- AlN: Young's modulus (lab-measured) 357 GPa